Laboratory data

According to lab measurements, Fe2SiO4 (fayalite (olivine), adiabatic, recommended from several dynamic techniques, 298 K) has an elastic constant C66 of 57 GPa. According to lab measurements, S (orthorhombic, 298 K) has an elastic constant C66 of 4.4 GPa. In the laboratory, TiO2 (P42/mnm, rutile, 373 K) shows an elastic constant C66 of 188.2 GPa. According to lab measurements, Na0.91Ca0.09Al1.09Si2.91O8 (plagioclase, natural An9, finely twinned, treated as monoclinic, X=a Y=b Z=c*) has an elastic constant C66 of 31.1 GPa.